C (P63/mmc, graphite, natural Sri Lanka graphite, approximate) was studied experimentally, and its density equals 2.25 g/cm³. Fe3O4 (magnetite, specific gravity, rounded) was studied experimentally, and its density equals 5.2 g/cm³.